Consider K2ZnSn2Se6, which has a band gap of 1.71 eV.

What is the band gap of MgZn? It has none, as it is a metal.